- Ba2NaNb5O15: piezoelectric coefficient e32 (experimental) -0.3 C/m²